TiO2 (P42/mnm, rutile, along c) was studied experimentally, and its static permittivity equals 170.
Al2O3 (ceramic, 99.5% Al2O3 substrate, at 1 MHz) was studied experimentally, and its static permittivity equals 9.9.
Al4Si4O10(OH)8 (kaolinite, at 50 Hz) was studied experimentally, and its static permittivity equals 9.1.
SmTaTi0.5Zr0.5O6 (ceramic, microwave frequency) was studied experimentally, and its static permittivity equals 29.7.
Al2O3 (film, approximate, atomic layer CVD, in SiO2/Al2O3 gate stack) was studied experimentally, and its static permittivity equals 8.
BaTiO3 (ferroelectric single crystal, along c) was studied experimentally, and its static permittivity equals 129.
ZnTe was studied experimentally, and its static permittivity equals 10.3.
Ba5SrTa4TiO18 (ceramic, microwave frequency) was studied experimentally, and its static permittivity equals 34.9.
As measured, K0.47Na0.47Ba0.06Nb0.94Zr0.003Ti0.057O3 (ceramic, Mn-doped, along poling axis, constant stress) is found to have a static permittivity of 1191.
As measured, CaZrO3 (ceramic, perovskite, approximate) is found to have a static permittivity of 28.
As measured, Ba4.35Na1.65Nb9.65Ti0.35O30 (along c, 298 K) is found to have a static permittivity of 47.
As measured, BN (film, deposited on Mo at 1400 C, 298 to 523 K) is found to have a static permittivity of 4.4.
As measured, Sr0.4Ca0.6TiO3 (ceramic, microwave frequency) is found to have a static permittivity of 218.
As measured, La0.05Pb0.95Mn0.0335Sb0.0165Ti0.45Zr0.5O3 (ceramic, piezoelectric ceramic sintered at 1260 C) is found to have a static permittivity of 1180.
As measured, Ba2NaNb5O15 (point group mm2, along a) is found to have a static permittivity of 222.
As measured, LiTaO3 (in the basal plane, 298 K) is found to have a static permittivity of 54.
As measured, Ca3Al2Si3O12 (grossularite garnet) is found to have a static permittivity of 7.6.
As measured, Bi0.95Sm0.05NbO4 (ceramic, microwave frequency) is found to have a static permittivity of 41.
Ba4Sm8.4Nd0.9333Ti17.1Sn0.9O54 (ceramic, at 4.2 GHz) was studied experimentally, and its static permittivity equals 76.
As measured, Pb0.94Sr0.05La0.01(Zr0.56Ti0.44)O3 (ceramic, perovskite, poled, free (constant stress), along poling axis, at 1 kHz, 97-98% dense) is found to have a static permittivity of 1138.
As measured, BaMg0.2W0.2Ti0.6O3 (ceramic, at microwave frequency) is found to have a static permittivity of 63.9.
As measured, Bi0.5Pb0.5Gd0.1Fe0.4Ti0.5O3 (ceramic, tetragonal perovskite, at 100 kHz, 298 K) is found to have a static permittivity of 236.42.
As measured, LiNbO3 (clamped, in the basal plane, 298 K) is found to have a static permittivity of 44.
As measured, Ca(Li0.3333Nb0.6667)0.92Zr0.08O3 (ceramic, CaTiO3-type orthorhombic perovskite, at microwave frequency (4-7 GHz), oxygen-deficient O3-δ, sintered at 1170 C, no B2O3) is found to have a static permittivity of 29.3.